Values from experiment

Measurements on SiC (α, 300 K) yield a thermal conductivity of 4 W/(cm K).

Measurements on InSb yield a thermal conductivity of 0.2 W/(cm K).

By experiment, one obtains for Al2O3 (sapphire, 300 K) a thermal conductivity of 0.3 W/(cm K).

Measurements on Mg (373 K) yield a thermal conductivity of 1.5 W/(cm K).

By experiment, one obtains for HfO2 (specimen density and purity not reported, 558.2 K) a thermal conductivity of 0.017 W/(cm K).

Measurements on Er (polycrystal, provisional value, 373.2 K) yield a thermal conductivity of 0.14 W/(cm K).

By experiment, one obtains for Bi (in the basal plane, 298.2 K) a thermal conductivity of 0.092 W/(cm K).

By experiment, one obtains for CrSi2 (1200 K) a thermal conductivity of 0.063 W/(cm K).